Values from experiment

NiFe2O4 (polycrystal, spinel, K1, 293 K) was studied experimentally, and its magnetic anisotropy constant equals -0.0046 MJ/m³.
Co (uniaxial Ku1, 298 K) was studied experimentally, and its magnetic anisotropy constant equals 0.41 MJ/m³.